| formula | heat capacity [J/(mol K)], measured |
|---|---|
| CaCl2 (293 K) | 69.9 |